composition & method & longitudinal speed of sound [m/s] \\
\hline
BeO (ceramic, 99.5% pure, density 2.86 g/cm3) & experiment & 11636 \\
Ni (mode not stated in source) & experiment & 5600 \\
Mo (293 K) & experiment & 6475 \\
GaAs & experiment & 5150 \\
ZnO & experiment & 6350 \\
SiO2 (along z axis, along c) & experiment & 6320 \\
Pb0.99Mn0.01Te & experiment & 2801 \\
TeO2 (paratellurite, from elastic constants and density, along [001]) & experiment & 4200 \\